Measured properties

formula & method & Vickers hardness [kgf/mm²] \\
\hline
Gd (P63/mmc, (0001) face, α, close-packed hexagonal, basal plane) & experiment & 69 \\
CsH2AsO4 (I-42d, KDP structure, along a) & experiment & 102 \\
C (diamond, natural single crystal) & experiment & 10000 \\
Si (load-independent, corrected for elastic recovery) & experiment & 920 \\
CuS (covellite) & experiment & 72 \\
Pt0.947W0.053 (5 wt% W) & experiment & 135 \\
Al0.2CrCuFeNi2 (fcc) & experiment & 161 \\
WC & experiment & 2080 \\
ZnO (zincite, natural mineral, mean, perpendicular to cleavage) & experiment & 154 \\
ZnS (sphalerite, natural mineral, 100 g load) & experiment & 198 \\
Mo0.973Hf0.027 (411 K) & experiment & 221 \\
Pt0.697Ir0.303 (film, electrodeposited, 10 g load, cracked above 1 um) & experiment & 216 \\